Reported measurements

Experiment gives PbSb2S4 (zinkenite, F5_6 orthorhombic, photoconductivity spectra, 300 K) a band gap of 1.13 eV.

Experiment gives InN (P63mc, film, wurtzite, average of samples, corrected to zero carrier density and zero strain, spectroscopic ellipsometry) a band gap of 0.68 eV.

Experiments find that Si (diamond, indirect, 300 K) has a band gap of 1.1 eV.

Experiment gives BiOBr (PbFCl type) a band gap of 2.64 eV.

Experiments find that ZnSe (F-43m, zincblende, direct, 300 K) has a band gap of 2.71 eV.

Experiments find that PbI2 has a band gap of 2.5 eV.

Experiments find that InSe (bulk) has a band gap of 1.26 eV.

Experiment gives K0.7Pb2.8Bi11.1Se20 a band gap of 0.55 eV.

Experiments find that ZnO (low temperature, low-temperature optical spectroscopy) has a band gap of 3.44 eV.

Experiment gives FeSi2 (thermal gap, extrapolated to 0 K, intrinsic resistivity, 0 K) a band gap of 0.88 eV.

Experiment gives GaP (approximate) a band gap of 2.3 eV.

Experiments find that GaAs (Cr-doped) has a band gap of 1.42 eV.

Experiments find that Al2O3 (R-3c, α (corundum), approximate value) has a band gap of 9.0 eV.

Experiment gives CuGaS2 (chalcopyrite, direct) a band gap of 2.4 eV.

Experiment gives InSb (F-43m, zincblende, direct) a band gap of 0.23 eV.

Experiments find that GaAs (minimum gap) has a band gap of 1.52 eV.

Experiments find that InSb (approximate) has a band gap of 0.23 eV.

Experiment gives CdTe (zincblende, 300 K) a band gap of 1.5 eV.

Experiments find that SiC (15R, indirect, exciton gap (exciton binding energy not added), 4.2 K) has a band gap of 2.99 eV.

Experiments find that ZnO (amorphous, film, Al-doped, Al/Zn = 0.05, sputtered at 100 mTorr Ne, approximate, O K-edge XAS-XES) has a band gap of 4.3 eV.

Experiments find that InAs (F-43m, zincblende, direct, cryogenic temperature) has a band gap of 0.42 eV.

Experiments find that SiC (P63mc, 4H, indirect, exciton band gap (exciton binding energy not added), optical absorption, 4.2 K) has a band gap of 3.27 eV.

Experiment gives CdSnSBr2 (orthorhombic) a band gap of 2.72 eV.

Experiments find that Cu2V2O7 (sonication-assisted sol-gel synthesis) has a band gap of 2.2 eV.